Values from experiment

formula & method & unit cell \\
\hline
La1.775Sr0.225CuO4 (I4/mmm) & experiment & a = 3.771 Å, b = 3.771 Å, c = 13.247 Å \\
Cd10(AsO4)6Cl2 (P63/m, apatite) & experiment & a = 10.04 Å, c = 6.51 Å \\